formula, source, magnetic order
"V4O7 (Magnéli, triclinic)", measured, antiferromagnetic